Reported measurements

| formula | bond length [Å], lab-measured |
|---|---|
| NaCrSi2O6 (C2/c, ureyite, C-centered clinopyroxene, mean of 6, M1 site, for Cr-O) | 2 |
| (NH4)2RhCl5(H2O) (Pnma, for Rh-O) | 2.1 |
| HgNH2Cl (Pmm2, powder, for Hg-N) | 2 |
| AgCl (six-coordinate structure, for Ag-Cl) | 2.8 |
| Ag2F (P-3m1, anti-CdI2 type, for Ag-F) | 2.5 |
| PbCO3 (Pnma, cerussite, mean of 3 distances, for C-O) | 1.3 |
| Sr(N3)2 (Fddd, for N-N) | 1.2 |
| Na (P63/mmc, α (hcp, Mg type), phase stable below 36 K, for Na-Na) | 3.8 |
| Cs3As2Cl9 (shorter of two As-Cl distances in distorted octahedron, for As-Cl) | 2.2 |
| SrBe3O4 (average in BeO4 groups, for Be-O) | 1.6 |
| K2Mo8O16 (Mo(1)-Mo(2), regular clusters, for Mo-Mo) | 2.7 |
| La2O2SO4 (C2/c, powder, monoclinic C2/c, shortest of several RE-O distances, for La-O) | 2.3 |